[experimental] SiO2 (tridymite, 298 K): standard entropy = 43.35 J/(mol K)
[experimental] Ni4B3 (298 K): standard entropy = 114.7 J/(mol K)
[experimental] TiO2 (rutile, 298.15 K): standard entropy = 50.3 J/(mol K)
[experimental] VOSO4 (298 K): standard entropy = 108.8 J/(mol K)
[experimental] Cs (298 K): standard entropy = 84 J/(mol K)
[experimental] LiF (cubic): standard entropy = 36 J/(mol K)
[experimental] AgCl (cubic, 298 K): standard entropy = 96.2 J/(mol K)
[experimental] B (hexagonal, 298.15 K): standard entropy = 6 J/(mol K)
[experimental] MoS2 (molybdenite, 298.15 K): standard entropy = 62.57 J/(mol K)
[experimental] Be (P63/mmc, hcp, 298 K): standard entropy = 9.499 J/(mol K)
[experimental] Cu (Fm-3m, A1 (fcc), 298 K): standard entropy = 33.3 J/(mol K)
[experimental] Nb (298 K): standard entropy = 36.27 J/(mol K)
[experimental] Al(NO3)3(H2O)9: standard entropy = 569.02 J/(mol K)
[experimental] Cs2SeO4 (powder, uncertainty 13.2 J/mol/K, 298.15 K): standard entropy = 220.7 J/(mol K)
[experimental] CuSO4(H2O) (P-1, 298.15 K): standard entropy = 146 J/(mol K)
[experimental] C60 (fullerene-C60, 298 K): standard entropy = 426 J/(mol K)
[experimental] FeO (298 K): standard entropy = 58.79 J/(mol K)
[experimental] Na4SiO4 (298 K): standard entropy = 195.8 J/(mol K)
[experimental] Hf (hexagonal, 298 K): standard entropy = 43.5 J/(mol K)
[experimental] Yb (β, 298 K): standard entropy = 59.9 J/(mol K)
[experimental] AgI (298 K): standard entropy = 115 J/(mol K)
[experimental] CF0.597 (graphite fluoride (C2F)n, 298 K): standard entropy = 14.71 J/(mol K)
[experimental] TiCl3 (298 K): standard entropy = 139.7 J/(mol K)
[experimental] Fe3O4 (298 K): standard entropy = 151 J/(mol K)
[experimental] P (yellow (white) phosphorus, 298.15 K): standard entropy = 41.09 J/(mol K)
[experimental] SrSO4 (celestite, 298.15 K): standard entropy = 118 J/(mol K)
[experimental] CdCl2 (298 K): standard entropy = 118.4 J/(mol K)
[experimental] CrO3 (298 K): standard entropy = 72 J/(mol K)
[experimental] BaUO4 (298.15 K): standard entropy = 177.8 J/(mol K)
[experimental] NH4HSe: standard entropy = 96.65 J/(mol K)
[experimental] PbBr2 (298 K): standard entropy = 161.6 J/(mol K)
[experimental] ZnBr2: standard entropy = 138.49 J/(mol K)